The band gap is 2.57 eV for PbGeS3 and 2.39 eV for Pb2V2Se2O11.